Q: What Vickers hardness has been measured for Re (P63/mmc, hexagonal close packed, pure, as cast)?
A: 135 kgf/mm².

Q: What Vickers hardness has been measured for PbBi2Te2S2 (aleksite, average, 20 g load)?
A: 51 kgf/mm².

Task: give the experimental result for Pb5Sb4S11 (boulangerite, natural mineral, mean).
Answer: Vickers hardness 166 kgf/mm²

Task: give the experimental result for TiN (film).
Answer: Vickers hardness 2500 kgf/mm²

Task: give the experimental result for Cu12Sb4S13 (tetrahedrite, natural mineral, 100 g load).
Answer: Vickers hardness 351 kgf/mm²

Task: give the experimental result for ZrN (film, reactive magnetron sputtered, approximate).
Answer: Vickers hardness 2000 kgf/mm²

Task: give the experimental result for Mg12Nd (second-phase crystals in Mg alloy, 523 K).
Answer: Vickers hardness 139 kgf/mm²

Q: What Vickers hardness has been measured for Co (100 g load, mechanically polished)?
A: 264 kgf/mm².